How wide is the forbidden gap in Y6Ge2.5S14? It's 1.71 eV. Y4S3(Si2O7)'s forbidden gap is 3.6 eV.